{"formula": "NiFe2O4 (Fd-3m, spinel, low temperature)", "source": "lab-measured", "saturation moment per atom [μB]": 0.329}
{"formula": "SrFe12O19 (P63/mmc, M-type hexagonal ferrite (magnetoplumbite), 0 K)", "source": "lab-measured", "saturation moment per atom [μB]": 0.644}
{"formula": "La(Co0.807Si0.193)13 (4.2 K)", "source": "lab-measured", "saturation moment per atom [μB]": 0.659}
{"formula": "MnB (Pnma, FeB type)", "source": "lab-measured", "saturation moment per atom [μB]": 0.915}
{"formula": "Tb (extrapolated to 0 K)", "source": "lab-measured", "saturation moment per atom [μB]": 9.24}
{"formula": "LuFe11Ti (I4/mmm, ThMn12 type, 293 K)", "source": "lab-measured", "saturation moment per atom [μB]": 1.21}
{"formula": "Fe4N (cubic, low temperature)", "source": "lab-measured", "saturation moment per atom [μB]": 1.78}
{"formula": "Fe0.55Ni0.45 (fcc)", "source": "lab-measured", "saturation moment per atom [μB]": 1.73}
{"formula": "Eu0.8Nd0.2O0.8N0.2 (Fm-3m, NaCl type, 4.2 K)", "source": "lab-measured", "saturation moment per atom [μB]": 2.35}
{"formula": "Ni0.933Cr0.067", "source": "lab-measured", "saturation moment per atom [μB]": 0.3}
{"formula": "NiAl0.45Fe1.55O4 (spinel)", "source": "lab-measured", "saturation moment per atom [μB]": 0.0871}
{"formula": "Co2FeSi (Fm-3m, film, L2_1, 298 K)", "source": "lab-measured", "saturation moment per atom [μB]": 1.23}
{"formula": "MgFe2O4 (spinel, slowly cooled)", "source": "lab-measured", "saturation moment per atom [μB]": 0.183}
{"formula": "Fe3Ge (hexagonal)", "source": "lab-measured", "saturation moment per atom [μB]": 1.5}
{"formula": "PrTiO3 (net moment of non-collinear magnetic structure, 4.2 K)", "source": "lab-measured", "saturation moment per atom [μB]": 0.1}
{"formula": "Gd82Rh18 (amorphous, in a field of 18 kOe, 4.2 K)", "source": "lab-measured", "saturation moment per atom [μB]": 4.59}
{"formula": "La0.7Ca0.3MnO3 (bulk, typical reported value)", "source": "lab-measured", "saturation moment per atom [μB]": 0.7}
{"formula": "DyFe0.4Mn1.6 (Fd-3m, powder, C15 (MgCu2 type), 4.2 K)", "source": "lab-measured", "saturation moment per atom [μB]": 2.59}
{"formula": "HoNi1.09Al0.91 (P-62m, Fe2P type)", "source": "lab-measured", "saturation moment per atom [μB]": 2.42}
{"formula": "NpOs2 (Fd-3m, cubic Laves phase (MgCu2 type))", "source": "lab-measured", "saturation moment per atom [μB]": 0.147}
{"formula": "Y3Fe5O12 (garnet)", "source": "lab-measured", "saturation moment per atom [μB]": 0.248}
{"formula": "MnFe0.5Cr1.5O4 (spinel)", "source": "lab-measured", "saturation moment per atom [μB]": 0.111}
{"formula": "Li0.15Zn0.7Fe2.15O4", "source": "lab-measured", "saturation moment per atom [μB]": 0.257}
{"formula": "Fe (Im-3m, bcc)", "source": "lab-measured", "saturation moment per atom [μB]": 2.221}